The band gap in Si₃N₄ amounts to approximately 5.05 eV. V₃AsN is a metal, with no band gap.